Task: give the experimental result for Mg1.4Fe1.4Sb0.2O4 (Fd-3m, polycrystal, spinel).
Answer: saturation moment per atom 0.22 μB

Task: give the experimental result for PrFe2Ni2B (in 8 T, 4.2 K).
Answer: saturation moment per atom 0.79 μB

Q: What saturation moment per atom has been measured for Fe (α (bcc))?
A: 2.2 μB.

Q: What saturation moment per atom has been measured for TbFe10Si2 (I4/mmm, ThMn12 type, 4.2 K)?
A: 0.74 μB.

Q: What saturation moment per atom has been measured for Pt0.977Fe0.023?
A: 0.11 μB.

Q: What saturation moment per atom has been measured for Nd3Co11Ni2B2?
A: 0.96 μB.

Task: give the experimental result for Co2MnSn (Fm-3m, L2_1 Heusler).
Answer: saturation moment per atom 1.2 μB

Task: give the experimental result for Fe3O4 (Fd-3m, inverse spinel, rounded value, 0 K).
Answer: saturation moment per atom 0.57 μB

Task: give the experimental result for La2Co14B (4.2 K).
Answer: saturation moment per atom 1.2 μB

Q: What saturation moment per atom has been measured for Ni2Mn1.4In0.6 (at 5 T, martensitic state, 5 K)?
A: 0.39 μB.

Task: give the experimental result for Sn0.95Mn0.05O2 (P42/mnm, ceramic, rutile, room temperature, printed per Mn, 298 K).
Answer: saturation moment per atom 0.0018 μB

Task: give the experimental result for Fe0.959Pt0.041 (0 K).
Answer: saturation moment per atom 2.3 μB